Values from experiment

compound, source, density [g/cm³]
PbSbO2Cl (nadorite), experimental, 7.2
Mo2C (hexagonal L'3), experimental, 9.1
"RbI (Fm-3m, NaCl structure, X-ray density, 298 K)", experimental, 3.6
"WC (polycrystal, nanocrystalline, consolidated mechanically milled powder)", experimental, 16
"SrSn (Cmcm, CrB type)", experimental, 5
"BeAl(SiO4)(OH) (euclase, given as specific gravity)", experimental, 3.1
"KAlSi3O8 (microcline, specific gravity)", experimental, 2.5
"B4C (ceramic, commercial armor ceramic)", experimental, 2.5
"Cs2ZnSn3S8 (α, monoclinic, calculated from X-ray cell)", experimental, 3.8
"Fe2O3 (R-3c, hematite, from X-ray cell)", experimental, 5.3
"La0.7Tb0.3NbO4 (powder, monoclinic, X-ray density)", experimental, 6.1
Al6Si2O13 (mullite), experimental, 3.2